Hg2Na is a metallic conductor, and has no band gap.

Hg3K is a metal, with no band gap.